## Al4Ce
Experimental results
density: 4.05 g/cm³

## Li (from specific gravity, 293 K)
Experimental results
density: 0.53 g/cm³

## CoSeO4(H2O)6 (monoclinic, 290 K)
Experimental results
density: 2.25 g/cm³

## Pb5Si4O8(OH)10 (plumbotsumite, orthorhombic)
Experimental results
density: 5.6 g/cm³

## Tl2Se (298 K)
Experimental results
density: 9.05 g/cm³

## WC (given as specific gravity)
Experimental results
density: 15.63 g/cm³

## K2NaAlF6 (Fm-3m, elpasolite, measured specific gravity)
Experimental results
density: 2.99 g/cm³

## KNO3 (saltpeter, 283.8 K)
Experimental results
density: 2.11 g/cm³

## In2O3 (cubic)
Experimental results
density: 7.179 g/cm³

## KZn4Ga5Se12 (calculated from cell)
Experimental results
density: 4.908 g/cm³

## CuPb13Sb7S24 (meneghinite, specific gravity of mineral)
Experimental results
density: 6.36 g/cm³

## Fe3Si (Fm-3m, D0_3)
Experimental results
density: 7.25 g/cm³

## Na21Mg(SO4)10Cl3 (d'ansite, natural)
Experimental results
density: 2.65 g/cm³

## ThC (Fm-3m, B1)
Experimental results
density: 10.64 g/cm³

## ZrSiO4 (ceramic, zircon, true density)
Experimental results
density: 4.7 g/cm³

## Cu2Se (cubic)
Experimental results
density: 6.71 g/cm³